Laboratory data

Q: What unit cell has been measured for Mn0.80Pd1.20 (P4/mmm, CuAuI type, face-centred tetragonal cell, 298 K)?
A: a = 4.05 Å, c = 3.64 Å.

Q: What unit cell has been measured for FeSi (P213, B20)?
A: a = 4.517 Å.

Task: give the experimental result for FeTeO3(OH)(H2O) (sonoraite).
Answer: unit cell a = 10.984 Å, b = 10.268 Å, c = 7.917 Å

Task: give the experimental result for Hf9Mo4B (hexagonal).
Answer: unit cell a = 8.58 Å, c = 8.49 Å

Task: give the experimental result for Pb2Sr2PrCu3O8 (powder).
Answer: unit cell a = 5.445 Å, b = 5.484 Å, c = 15.798 Å

Task: give the experimental result for GaMn3C (Pm-3m, cubic antiperovskite).
Answer: unit cell a = 3.884 Å

Q: What unit cell has been measured for AlN (P63mc, film, wurtzite, as-grown sputtered 4.7 um film on sapphire, strained)?
A: c = 4.995 Å.

Task: give the experimental result for MnSi1.7326 (Nowotny chimney ladder, Si sublattice of incommensurate composite structure).
Answer: unit cell c = 2.52 Å

Q: What unit cell has been measured for Mo (film, stressed film sputtered at 0.40 Pa, from out-of-plane (110) spacing)?
A: a = 3.152 Å.

Task: give the experimental result for MgO (Fm-3m, NaCl type).
Answer: unit cell a = 4.19 Å

Task: give the experimental result for Ca2.5Mg0.5Ni9 (R-3m, PuNi3 type).
Answer: unit cell a = 5.001 Å, c = 24.177 Å

Q: What unit cell has been measured for Cr2CdO4 (cF56)?
A: a = 8.61 Å.

Q: What unit cell has been measured for Mg6Cr2CO3(OH)16(H2O)4 (barbertonite)?
A: a = 6.17 Å, c = 15.52 Å.

Task: give the experimental result for Pr (hexagonal, ABAC stacking, 298 K).
Answer: unit cell a = 3.67 Å

Q: What unit cell has been measured for Be(OH)2 (behoite (β))?
A: a = 4.64 Å, b = 7.05 Å, c = 4.55 Å.

Q: What unit cell has been measured for NaF (rock salt)?
A: a = 4.629 Å.